Measured properties

ZrO2 (tetragonal, high-temperature phase) | experimental | density 6.1 g/cm³
MoSi2 (tetragonal, X-ray density) | experimental | density 6.24 g/cm³
Pu (β, high-temperature phase, true measurement temperature unclear) | experimental | density 17.65 g/cm³
Sn2SBr2 (hexagonal) | experimental | density 5.01 g/cm³
Cu3GdS3 (monoclinic) | experimental | density 5.86 g/cm³
C (graphite, true specific gravity) | experimental | density 2.25 g/cm³
Fe80P13C7 (amorphous, rapidly quenched ribbon) | experimental | density 7.55 g/cm³
Ca3Al7(SiO4)3(PO4)4(OH)3(H2O)16.5 (perhamite, hexagonal) | experimental | density 2.53 g/cm³